When FePO4 (P3121, α, for Fe, 300 K) is measured, the quadrupole splitting is 0.62 mm/s. When OsO2 (186Os 137.16 keV line, as eQVzz/4, asymmetry taken as zero, for Os) is measured, the quadrupole splitting is 1.82 mm/s. When YBa2Cu3O7 (Fe-doped, six-fold Cu(1) site, for Fe) is measured, the quadrupole splitting is 1.5 mm/s. Researchers measured CoOOH (β, 57Fe daughter of 57Co dopant, for Fe, 298 K) and found that its quadrupole splitting is 0.81 mm/s. Researchers measured SnMn2O4 (Fd-3m, inverse spinel, Sn(IV) on B sites, for Sn) and found that its quadrupole splitting is 1.1 mm/s. When Fe9O3(Si6O17)(OH)5 (P21/c, deerite, Fe3+ doublet; natural sample, minor Mg, Al, for Fe, 335 K) is measured, the quadrupole splitting is 0.36 mm/s. Researchers measured FeSiO3 (P21/c, powder, clinoferrosilite, M2 site, Fe2+, for Fe, 298 K) and found that its quadrupole splitting is 1.959 mm/s. Researchers measured Fe0.918C0.082 (martensite, Fe with third-neighbour C, virgin martensite, for Fe, 80 K) and found that its quadrupole splitting is 0.03 mm/s. Researchers measured Sn(SO3F)2 (for Sn, 77 K) and found that its quadrupole splitting is 0.69 mm/s. When CaFe3Si2O8(OH) (ilvaite, Fe2+, area fraction 0.35, for Fe, 298 K) is measured, the quadrupole splitting is 2.01 mm/s. When NaVTeO5 (for Te, 80 K) is measured, the quadrupole splitting is 6.7 mm/s. Researchers measured YSr2Cu2.78Fe0.01(PO4)0.21O7 (Pmmm, polycrystal, species H, Fe with P near neighbour, for Fe, 298 K) and found that its quadrupole splitting is 1.02 mm/s. When Ba7CuFe6F34 (C2/m, site 1 (8j), for Fe, 300 K) is measured, the quadrupole splitting is 0.66 mm/s. When Ca2.98Mn0.02Mg0.13Al0.20Ti0.58Fe1.49Si2.60O12 (powder, garnet, Fe3+ at octahedral Y site, for Fe, 298 K) is measured, the quadrupole splitting is 0.617 mm/s. When FeBr2 (just above magnetic transition temperature, for Fe) is measured, the quadrupole splitting is 0.86 mm/s. Researchers measured Ru(NH3)5(NO)Cl3(H2O) (for Ru, 4.2 K) and found that its quadrupole splitting is 0.34 mm/s. Researchers measured YbCrO3 (dilute Fe probe, for Fe, 296 K) and found that its quadrupole splitting is 0.24 mm/s. When Ca2AlFeO5 (powder, brownmillerite, magnetic site 1 (larger field), for Fe, 298 K) is measured, the quadrupole splitting is 0.6 mm/s. Researchers measured SrFe3Cr9O19 (4f1 site, paramagnetic, for Fe, 467 K) and found that its quadrupole splitting is 0.36 mm/s. When Fe2.9Sn0.1O4 (powder, paramagnetic A-site Fe2+ doublet, for Fe, 300 K) is measured, the quadrupole splitting is 2.35 mm/s. Researchers measured FeO(OH) (feroxyhite (delta'), for Fe, 298 K) and found that its quadrupole splitting is 0.69 mm/s. When Ce1.117Fe4B4 (for Fe, 300 K) is measured, the quadrupole splitting is 0.53 mm/s. Researchers measured YSr2Cu2.6Fe0.4O7 (doublet II, square-pyramidal Cu(2) site; oxygen content nominal, for Fe, 298 K) and found that its quadrupole splitting is 0.96 mm/s. When La0.8Sr0.2Mn0.8Fe0.2O3 (powder, paramagnetic Fe3+ doublet, 51% abundance, for Fe, 150 K) is measured, the quadrupole splitting is 0.54 mm/s.